{"formula": "CaF2 (cubic, 293 K)", "source": "lab-measured", "thermal conductivity [W/(m K)]": 8}
{"formula": "Sb (400 K)", "source": "lab-measured", "thermal conductivity [W/(m K)]": 21.2}
{"formula": "CrN (Fm-3m, B1)", "source": "lab-measured", "thermal conductivity [W/(m K)]": 11.7}
{"formula": "Mo (373 K)", "source": "lab-measured", "thermal conductivity [W/(m K)]": 134}
{"formula": "Cd (at 0 or 20 C, in the basal plane, 293 K)", "source": "lab-measured", "thermal conductivity [W/(m K)]": 105}
{"formula": "Au (average over an unstated temperature range, not a room-temperature value)", "source": "lab-measured", "thermal conductivity [W/(m K)]": 311.42}
{"formula": "Mg2SiO4 (ceramic, forsterite, sintered, 4-12% porosity, 1273 K)", "source": "lab-measured", "thermal conductivity [W/(m K)]": 2.1}
{"formula": "SiC (sublimed, 298 K)", "source": "lab-measured", "thermal conductivity [W/(m K)]": 110}
{"formula": "FeSi (along [210], 1600 K)", "source": "lab-measured", "thermal conductivity [W/(m K)]": 17.2}
{"formula": "UO2 (1273 K)", "source": "lab-measured", "thermal conductivity [W/(m K)]": 2.9}
{"formula": "Sn (pure, 473 K)", "source": "lab-measured", "thermal conductivity [W/(m K)]": 57.1}
{"formula": "Rh (294 K)", "source": "lab-measured", "thermal conductivity [W/(m K)]": 152}